Experimental results

According to lab measurements, Mn3SbN (coincides with cubic-to-tetragonal transition) has a Curie temperature of 360 K.
According to lab measurements, CoFe0.4Ga1.6O4 (spinel) has a Curie temperature of 226 K.
According to lab measurements, Ga0.95Mn0.05As (film, approximate, epitaxial layer) has a Curie temperature of 130 K.
According to lab measurements, AgVP2Se6 (powder) has a Curie temperature of 29 K.
In the laboratory, ErAl2 shows a Curie temperature of 11.7 K.
According to lab measurements, CuNi0.5Mn1.5O4 has a Curie temperature of 150 K.
In the laboratory, La(Fe0.88Si0.12)13H shows a Curie temperature of 274 K.
In the laboratory, Dy (ferromagnetic to antiferromagnetic) shows a Curie temperature of 90 K.
In the laboratory, GdRu2 shows a Curie temperature of 83 K.
In the laboratory, HoMo6S8 (Chevrel phase, approximate, superconductivity lost below) shows a Curie temperature of 0.7 K.
According to lab measurements, Ni45Co5Mn30Ga20 (austenite, nominal composition) has a Curie temperature of 420 K.
In the laboratory, Gd2Fe17 (R-3m, polycrystal, Th2Zn17 type) shows a Curie temperature of 460 K.
According to lab measurements, Ga0.947Mn0.053As (film, 3.5e+20 carriers per cm³, p-type) has a Curie temperature of 110 K.
In the laboratory, Dy shows a Curie temperature of 90 K.
In the laboratory, GdCo12B6 (R-3m, SrNi12B6 type) shows a Curie temperature of 169 K.
In the laboratory, Cr0.25NbSe2 shows a Curie temperature of 79 K.
According to lab measurements, Cr11Ge19 has a Curie temperature of 86 K.
According to lab measurements, Co2CrGa has a Curie temperature of 495 K.
According to lab measurements, Pr0.6Ca0.4Mn0.96Cr0.04O3 has a Curie temperature of 155 K.
According to lab measurements, LuFe2O4 (onset of ferrimagnetic order) has a Curie temperature of 240 K.
According to lab measurements, GdH0.1 (α, hcp, dM/dT peak at 0.02 T) has a Curie temperature of 294 K.
According to lab measurements, CoPt has a Curie temperature of 840 K.
In the laboratory, Fe0.894V0.106 shows a Curie temperature of 1078 K.
According to lab measurements, Fe20Ni60B19P1 (amorphous) has a Curie temperature of 410 K.
According to lab measurements, HoAl2 (Fd-3m, C15) has a Curie temperature of 27 K.
According to lab measurements, Sn2Mn2O7 (P2/m, monoclinic layered perovskite) has a Curie temperature of 41 K.
According to lab measurements, Tb0.914Y0.086 has a Curie temperature of 168 K.
In the laboratory, Gd (hexagonal) shows a Curie temperature of 289 K.
In the laboratory, Fe0.072Pd0.928 (hydrogen free) shows a Curie temperature of 168 K.
According to lab measurements, U0.34Th0.66Sb (approximate) has a Curie temperature of 60 K.
According to lab measurements, Ni52Mn25Ga23 (austenite, austenite phase, extrapolated spontaneous magnetisation) has a Curie temperature of 358 K.
According to lab measurements, Ho (P63/mmc, hcp, approximate; helical antiferromagnetic to conical ferromagnetic transition) has a Curie temperature of 20 K.